Values from experiment

C (Fd-3m, diamond, high-temperature value, at T near Debye temperature, calorimetric) by measurement -> Debye temperature 1960 K
Rh (low-temperature limit, calorimetric) by measurement -> Debye temperature 478 K
Fe (bcc) by measurement -> Debye temperature 400 K
Nb (at T about half the Debye temperature, calorimetric) by measurement -> Debye temperature 265 K
GaSb (zincblende, 300 K) by measurement -> Debye temperature 266 K
C (Fd-3m, diamond) by measurement -> Debye temperature 1960 K
ZnO (P63mc, zincite, elastic) by measurement -> Debye temperature 410 K
Xe (solid, low temperature limit) by measurement -> Debye temperature 64 K